Values from experiment

compound, source, zone-centre LO phonon [cm⁻¹]
"AgBr (Fm-3m, NaCl type)", measured, 138
"BaO (Fm-3m, NaCl type)", measured, 425